Measured properties

Experiment gives CrB2 a work function of 3.1 eV.
Experiment gives Fe (bcc) a work function of 4.5 eV.